Experiments find that SrF2 (298 K) has a formation enthalpy of -289 kcal/mol.
Experiment gives CaMgSiO4 (monticellite, 298 K) a formation enthalpy of -540.6 kcal/mol.
Experiments find that SiO2 (C2/c, coesite) has a formation enthalpy of -216.4 kcal/mol.
Experiment gives B2S3 (crystalline, 298.15 K) a formation enthalpy of -60.3 kcal/mol.